YbRh₂Si₂ has a band gap of 0 eV. It is a metal.

Another example is YbB₆, with a band gap of 0.3 eV.